Experiment gives ZnS (to metallic phase, resistance drop, pressure calibration point) a transition pressure of 15.6 GPa. Experiment gives H2O (ice VI, to ice VII, increasing pressure, 300 K) a transition pressure of 2.2 GPa. Experiment gives KBr (Fm-3m, NaCl structure) a transition pressure of 1.74 GPa. Experiment gives Ba (II, to phase III, 298 K) a transition pressure of 12.3 GPa. Experiment gives Mn2GeO4 ((MgFe)2SiO4 type, to Sr2PbO4 type, 973 K) a transition pressure of 6 GPa. Experiments find that Zr (P6/mmm, ω, to bcc β, 300 K) has a transition pressure of 30 GPa. Experiments find that Mn2O3 (Ia-3, bixbyite, to perovskite type, P-1, 800 K) has a transition pressure of 18 GPa. Experiments find that Bi (III, to phase V, 298 K) has a transition pressure of 7.68 GPa. Experiments find that Gd (to dhcp, 300 K) has a transition pressure of 9 GPa. Experiment gives Hg (γ (orthorhombic), to delta-Hg (hcp)) a transition pressure of 37 GPa. Experiment gives S (to bco) a transition pressure of 84 GPa. Experiment gives Fe3P (I-4, schreibersite, tetragonal I-4, first transition under compression) a transition pressure of 17 GPa. Experiments find that BeTe (ZnS type, to NaCl or NiAs type, coordination 4 to 6) has a transition pressure of 35 GPa. Experiment gives ZnSe (ZnS type, to NaCl or NiAs type, coordination 4 to 6) a transition pressure of 13.6 GPa. Experiments find that RuO2 (P42/mnm, rutile, to CaF2 type, coordination 6 to 8) has a transition pressure of 18 GPa. Experiment gives C (film, hexalayer graphene, to h-diamane (sp3), exfoliated six-layer film, on compression, 298 K) a transition pressure of 20.6 GPa.